{"formula": "Lu2V2O7 (Fd-3m, pyrochlore)", "source": "measured", "Curie temperature [K]": 74}
{"formula": "FePd1.6Pt1.4 (approximate)", "source": "measured", "Curie temperature [K]": 270}
{"formula": "Fe3Sn", "source": "measured", "Curie temperature [K]": 743}
{"formula": "La0.8Cd0.2MnO3", "source": "measured", "Curie temperature [K]": 155}
{"formula": "Co23Hf6 (Fm-3m, Th6Mn23 type)", "source": "measured", "Curie temperature [K]": 499}
{"formula": "NaFe3(HPO3)2(H2PO3)6", "source": "measured", "Curie temperature [K]": 9.5}
{"formula": "Ni50Mn28Ga22 (polycrystal, nominal composition, on cooling, austenite phase)", "source": "measured", "Curie temperature [K]": 350}
{"formula": "La0.7Ba0.3MnO3 (polycrystal)", "source": "measured", "Curie temperature [K]": 340}
{"formula": "Th2Fe14B", "source": "measured", "Curie temperature [K]": 480}
{"formula": "Ni0.925Al0.075", "source": "measured", "Curie temperature [K]": 403}
{"formula": "Y(Co0.83Al0.17)2", "source": "measured", "Curie temperature [K]": 16}
{"formula": "CrBr3 (monolayer)", "source": "measured", "Curie temperature [K]": 27}
{"formula": "Cu3Mn2F12(H2O)12 (ferrimagnet)", "source": "measured", "Curie temperature [K]": 3.8}
{"formula": "SrFe12O19 (P63/mmc, M-type hexaferrite)", "source": "measured", "Curie temperature [K]": 737}
{"formula": "Sr2MnReO6 (P21/c, double perovskite)", "source": "measured", "Curie temperature [K]": 120}
{"formula": "GdCo2 (Laves phase)", "source": "measured", "Curie temperature [K]": 400}